[experimental] SrSO4 (celestine, along c): static permittivity = 8.3